Experimental results

Al18B4O33 | experimental | melting point 1950 °C
CsNO3 | experimental | melting point 406 °C
Na2SiO3(H2O)5 (incongruent) | experimental | melting point 72.2 °C
PbTe (maximum melting point) | experimental | melting point 917 °C
K2CdF4 (incongruent) | experimental | melting point 710 °C
LiF | experimental | melting point 841 °C
K2TaCl6 | experimental | melting point 732 °C
Mg(NO3)2(H2O)6 (monoclinic) | experimental | melting point 89 °C
Sb (metallic) | experimental | melting point 630 °C
KAg(CN)2 | experimental | melting point 370 °C
Cs2TaCl6 | experimental | melting point 796 °C
CaZn2 | experimental | melting point 690 °C
CsAgCl2 | experimental | melting point 312 °C
Y2O3 | experimental | melting point 2460 °C
TaF5 (C2/m, monoclinic) | experimental | melting point 96.8 °C
KGaCl4 | experimental | melting point 259 °C